Values from experiment

Ag (Fm-3m, fcc, bulk, 99.999% pure or purer, 273.15 K) was studied experimentally, and its resistivity equals 1.5 μΩ cm.
UGe2 (300 K) was studied experimentally, and its resistivity equals 156 μΩ cm.
MoO2 (293 K) was studied experimentally, and its resistivity equals 88 μΩ cm.
As measured, TaC0.73 (298 K) is found to have a resistivity of 155 μΩ cm.